By experiment, one obtains for Fe2GeO4 (Fd-3m, brunogierite, spinel type, for Ge-O) a bond length of 1.771 Å. By experiment, one obtains for NdN (for Nd-N) a bond length of 2.57 Å.